Reported measurements

Experiment gives Yb (298.15 K) a heat capacity of 26.74 J/(mol K).
Experiments find that Os (298.15 K) has a heat capacity of 24.89 J/(mol K).
Experiment gives S (orthorhombic, 298 K) a heat capacity of 22.6 J/(mol K).
Experiments find that Pu (mean over 0-100 C, 273 to 373 K) has a heat capacity of 34.6 J/(mol K).